Experiment gives CaSO4 (Cmcm, anhydrite, 299 K) a density of 2.963 g/cm³. Experiment gives Al2SiO5 (sillimanite, printed as specific gravity) a density of 3.25 g/cm³. Experiment gives Y2SiO5 (C2/c) a density of 4.54 g/cm³. Experiments find that Pb2Al0.5Sb1.5O6.5 (powder, cubic, calculated from X-ray cell) has a density of 8.45 g/cm³. Experiment gives (NH4)2SiF6 (P-3m1, bararite, measured specific gravity) a density of 2.15 g/cm³. Experiments find that Sb (trigonal) has a density of 6.69 g/cm³. Experiments find that Na3LiTi2O2(Si2O6)2(H2O)2 (C2/c, lintisite, calculated from X-ray cell) has a density of 2.824 g/cm³. Experiments find that Y (hexagonal, 400 K) has a density of 4.459 g/cm³. Experiments find that Li (7Li isotope) has a density of 0.539 g/cm³. Experiment gives NaHSi2O4(OH)2(H2O)2 (kanemite) a density of 1.93 g/cm³. Experiments find that FeO (cubic, 298 K) has a density of 6 g/cm³. Experiment gives HAl(UO2)4(PO4)4(H2O)40 (uranospathite) a density of 2.49 g/cm³. Experiments find that Al (fcc, 298 K) has a density of 2.698 g/cm³. Experiments find that YbB4 has a density of 7.306 g/cm³. Experiment gives YBiTe3 (R-3m, Bi2Te2S type) a density of 6.7 g/cm³. Experiment gives SiO2 (alpha cristobalite) a density of 2.32 g/cm³. Experiments find that P (isometric (colorless or yellow)) has a density of 1.84 g/cm³. Experiments find that Ca6Mg2(SO4)2(CO3)2Cl4(OH)4(H2O)7 (tatarskite, measured specific gravity) has a density of 2.341 g/cm³. Experiments find that CuP2 (monoclinic, 298 K) has a density of 4.2 g/cm³. Experiments find that Ru (hcp, 300 K) has a density of 12.3 g/cm³. Experiment gives Al2O3 (ceramic, sintered, 99.5% purity) a density of 3.9 g/cm³. Experiments find that SrTiO3 (perovskite) has a density of 5.12 g/cm³. Experiment gives GdB6 a density of 5.27 g/cm³. Experiment gives MgO (1800 K) a density of 3.354 g/cm³.